Measured properties

composition, source, formation enthalpy [kcal/mol]
ZnO (298 K), measured, -85
Ca3Al2Si2O10 (298 K), measured, -1330
KHg3 (298 K), measured, -20
ScCl3 (298 K), measured, -225